In the laboratory, ZnS (R3m, 12R, hexagonal axes) shows a unit cell of a = 3.82 Å, c = 37.44 Å.